Reported measurements

## TiN (Fm-3m, B1, composition about TiN0.97, 298 K)
Experimental results
density: 5.39 g/cm³

## MgSiO3 (enstatite, fully dense reference density)
Experimental results
density: 3.206 g/cm³

## Bi2Te3 (363 K)
Experimental results
density: 7.692 g/cm³

## Zr3Al2
Experimental results
density: 5.34 g/cm³

## KCa(Al3Si5O16)(H2O)6 (phillipsite, specific gravity of mineral)
Experimental results
density: 2.2 g/cm³

## K3Ta3B2O12 (P-62m)
Experimental results
density: 5.61 g/cm³

## HgI2 (β)
Experimental results
density: 6.09 g/cm³

## C (Fd-3m, diamond, specific gravity, water at 0 C = 1)
Experimental results
density: 3.5 g/cm³

## Pt (given as specific gravity, 293 K)
Experimental results
density: 21.4 g/cm³

## Ca5(PO4)3OH (hydroxyapatite)
Experimental results
density: 3.21 g/cm³

## SmCo9Si4 (I4/mcm, powder, Ce2Ni17Si9 type, X-ray density)
Experimental results
density: 7.553 g/cm³

## Ca4.804Mn0.720Fe0.472Mg0.029Al0.182Si5.850O18 (bustamite)
Experimental results
density: 3.1 g/cm³

## SiC (300 K)
Experimental results
density: 3.21 g/cm³

## Si (77.2 K)
Experimental results
density: 2.332 g/cm³

## HgEuGeS4 (orthorhombic)
Experimental results
density: 5.454 g/cm³

## Nb (298 K)
Experimental results
density: 8.572 g/cm³

## (Mg0.91Fe0.085)2SiO4 (olivine, 298 K)
Experimental results
density: 3.324 g/cm³

## SiO2 (quartz, specific gravity of mineral)
Experimental results
density: 2.65 g/cm³

## Ag (100 K)
Experimental results
density: 10.611 g/cm³

## Ho
Experimental results
density: 8.734 g/cm³

## CaFe3Si2O8(OH) (ilvaite, specific gravity of mineral)
Experimental results
density: 4.1 g/cm³

## SrZrO3
Experimental results
density: 5.45 g/cm³

## Ni0.921Sn0.079 (furnace-cooled from 1273 K, 293 K)
Experimental results
density: 8.88 g/cm³

## RuSi (cubic, T^4)
Experimental results
density: 8.3 g/cm³